In the laboratory, Na8(AlSiO4)6(SO4) (nosilite) shows a density of 2.3 g/cm³.